Measured properties

According to lab measurements, BaCe(CO3)2F (huanghoite, natural mineral, Ce about half of the rare earths) has a unit cell of a = 5.07 Å, c = 38.6 Å.

In the laboratory, KBi(MoO4)2 (I41/a, H0_4 type) shows a unit cell of a = 5.39 Å, c = 11.94 Å.

According to lab measurements, Pd4Al3Si (P213, FeSi type (B20)) has a unit cell of a = 4.839 Å.

In the laboratory, NiO (Fm-3m, NaCl-type, 1023 K) shows a unit cell of a = 4.218 Å.

According to lab measurements, NaCs2Co(NO2)6 has a unit cell of a = 10.72 Å.

According to lab measurements, Au (fcc, 298 K) has a unit cell of a = 4.079 Å.

In the laboratory, PbBi2Nb2O9 shows a unit cell of c = 25.5 Å.

In the laboratory, SO2F2 (P41212) shows a unit cell of a = 5.176 Å, c = 11.685 Å.

According to lab measurements, CoO (fcc lattice) has a unit cell of a = 4.27 Å.

According to lab measurements, FeOCl (powder, 298 K) has a unit cell of b = 7.91 Å.

In the laboratory, Ba(Y0.67W0.33)O3 (Fm-3m, (NH4)3FeF6 structure, ordered perovskite) shows a unit cell of a = 8.374 Å.

In the laboratory, OsP2 shows a unit cell of a = 5.101 Å, b = 5.902 Å, c = 2.918 Å.

In the laboratory, Nd3Ba5Cu8O18 shows a unit cell of a = 3.922 Å, b = 3.862 Å.

According to lab measurements, Hf (hex) has a unit cell of a = 3.2 Å.

In the laboratory, CeCoB (P-31m, 298 K) shows a unit cell of a = 8.61 Å, c = 5.54 Å.

According to lab measurements, Ge3Sn9Sb2Te15 (cubic, quenched metastable high-temperature phase) has a unit cell of a = 6.215 Å.